Band gap
- Zr₃Sn: 0 eV
- SiSn₂S₄: 2.0 eV